{"formula": "MnCO3 (R-3c, rhodochrosite, 298 K)", "source": "measured", "formation enthalpy [kJ/mol]": -894}
{"formula": "Li2O2 (298 K)", "source": "measured", "formation enthalpy [kJ/mol]": -636}
{"formula": "GaAs", "source": "measured", "formation enthalpy [kJ/mol]": -74}
{"formula": "La5Pb3", "source": "measured", "formation enthalpy [kJ/mol]": -576}
{"formula": "NaPb (298 K)", "source": "measured", "formation enthalpy [kJ/mol]": -46}
{"formula": "Zn3N2 (298 K)", "source": "measured", "formation enthalpy [kJ/mol]": -24}
{"formula": "NaPO3 (298 K)", "source": "measured", "formation enthalpy [kJ/mol]": -1210}
{"formula": "Na2O2 (298 K)", "source": "measured", "formation enthalpy [kJ/mol]": -515}
{"formula": "LaCl3(H2O)7 (298.15 K)", "source": "measured", "formation enthalpy [kJ/mol]": -3180}
{"formula": "Pb2SiO4 (α, 298 K)", "source": "measured", "formation enthalpy [kJ/mol]": -1370}
{"formula": "TiO (298 K)", "source": "measured", "formation enthalpy [kJ/mol]": -543}
{"formula": "CoF2 (298 K)", "source": "measured", "formation enthalpy [kJ/mol]": -693}
{"formula": "Th(SO4)2 (298 K)", "source": "measured", "formation enthalpy [kJ/mol]": -2520}
{"formula": "CaAl2O4 (298 K)", "source": "measured", "formation enthalpy [kJ/mol]": -2320}
{"formula": "Ag2S (α, orthorhombic, 298.15 K)", "source": "measured", "formation enthalpy [kJ/mol]": -33}
{"formula": "ZnCO3 (R-3c, smithsonite, 298 K)", "source": "measured", "formation enthalpy [kJ/mol]": -811}
{"formula": "HfC (Fm-3m, NaCl-type)", "source": "measured", "formation enthalpy [kJ/mol]": -208}
{"formula": "Be3B2O6 (298 K)", "source": "measured", "formation enthalpy [kJ/mol]": -3100}
{"formula": "MgSeO3(H2O)6 (298 K)", "source": "measured", "formation enthalpy [kJ/mol]": -2700}
{"formula": "MnF2 (tetragonal, 298 K)", "source": "measured", "formation enthalpy [kJ/mol]": -847}
{"formula": "KNO2 (Cm, monoclinic, 298 K)", "source": "measured", "formation enthalpy [kJ/mol]": -370}
{"formula": "SbBr3 (298 K)", "source": "measured", "formation enthalpy [kJ/mol]": -260}
{"formula": "Dy6WO12 (298 K)", "source": "measured", "formation enthalpy [kJ/mol]": -6540}
{"formula": "Zn3N2", "source": "measured", "formation enthalpy [kJ/mol]": -23}
{"formula": "GeO2 (hexagonal, 298 K)", "source": "measured", "formation enthalpy [kJ/mol]": -552}
{"formula": "U3O8 (298 K)", "source": "measured", "formation enthalpy [kJ/mol]": -3580}
{"formula": "Sm2O3", "source": "measured", "formation enthalpy [kJ/mol]": -1830}
{"formula": "TiF4 (298 K)", "source": "measured", "formation enthalpy [kJ/mol]": -1650}
{"formula": "Ag2O (298 K)", "source": "measured", "formation enthalpy [kJ/mol]": -30}
{"formula": "UB4 (tetragonal, 298 K)", "source": "measured", "formation enthalpy [kJ/mol]": -246}
{"formula": "Cu3P (298 K)", "source": "measured", "formation enthalpy [kJ/mol]": -152}
{"formula": "GdF3 (orthorhombic, 298 K)", "source": "measured", "formation enthalpy [kJ/mol]": -1700}